The band gap of CeCo₁₂B₆ is 0 eV, as it is metallic. CeNi₅ has a band gap of 0 eV. It is a metal.